Measured properties

Task: give the experimental result for TlVF4.
Answer: unit cell a = 5.35 Å, b = 5.3 Å, c = 12.88 Å

Task: give the experimental result for Pb(Ni0.3333Sb0.6667)0.02(Zr0.50Ti0.50)0.98O3 (powder, tetragonal perovskite, calcined powder, coexisting rhombohedral phase).
Answer: unit cell a = 4.03 Å, c = 4.13 Å

Q: What unit cell has been measured for LiF (Fm-3m, NaCl type, lithium-6 isotope)?
A: a = 4.03 Å.

Task: give the experimental result for Pr0.4Nd0.6Al2.
Answer: unit cell a = 8.01 Å

Q: What unit cell has been measured for U33Fe12Ni55 (P63/mmc, MgNi2 type)?
A: a = 4.97 Å, c = 16.42 Å.

Task: give the experimental result for CuErPbSe3 (orthorhombic).
Answer: unit cell a = 10.48 Å, b = 4.04 Å, c = 13.41 Å

Task: give the experimental result for Cu6Zn3As4S12 (hexagonal).
Answer: unit cell a = 13.44 Å, c = 9.17 Å

Q: What unit cell has been measured for Ni2MnSn (Fm-3m, Cu2MnAl type)?
A: a = 6.06 Å.

Q: What unit cell has been measured for ErNiO3 (monoclinic)?
A: a = 5.16 Å, b = 5.51 Å, c = 7.4 Å.

Task: give the experimental result for Nb.
Answer: unit cell a = 3.3 Å

Q: What unit cell has been measured for Ni3Sn4 (Ni3Sn4 type, in Ni-P-Sn sample annealed at 200 °C)?
A: b = 4.06 Å.

Task: give the experimental result for SiO2 (α-tridymite, orthorhombic).
Answer: unit cell a = 16.3 Å, b = 17.1 Å

Task: give the experimental result for Y5Ir4Si10 (P4/mbm, Sc5Co4Si10 type).
Answer: unit cell a = 12.6 Å, c = 4.23 Å

Q: What unit cell has been measured for As2O3 (claudetite)?
A: a = 5.34 Å, b = 12.98 Å, c = 4.54 Å.

Q: What unit cell has been measured for NiP2 (monoclinic, NiP2 type, annealed at 700 C, with Ni5P4)?
A: c = 6.07 Å.

Task: give the experimental result for Sr4Pb6(PO4)6F2 (P63/m, apatite).
Answer: unit cell a = 9.86 Å, c = 7.34 Å

Q: What unit cell has been measured for WC0.61 (Fm-3m, β, fcc (B1))?
A: a = 4.22 Å.

Task: give the experimental result for CaTiO3 (orthorhombic perovskite, setting with c as long axis, 298 K).
Answer: unit cell a = 5.4 Å, b = 5.42 Å, c = 7.65 Å

Q: What unit cell has been measured for Cu2HgGeS4 (high-temperature orthorhombic)?
A: a = 7.68 Å.

Task: give the experimental result for Ce3S4 (I-43d, Th3P4 type).
Answer: unit cell a = 8.62 Å

Task: give the experimental result for CdSnAs2 (I-42d, chalcopyrite).
Answer: unit cell a = 6.09 Å, c = 11.92 Å

Task: give the experimental result for LaSn3 (Pm-3m, L1_2).
Answer: unit cell a = 4.77 Å

Task: give the experimental result for Al5Pd (decagonal quasicrystal, period along tenfold axis, rounded, along c).
Answer: unit cell c = 16 Å

Q: What unit cell has been measured for Cu3Sn (ε, base-centred orthorhombic)?
A: a = 5.53 Å, b = 47.75 Å, c = 4.32 Å.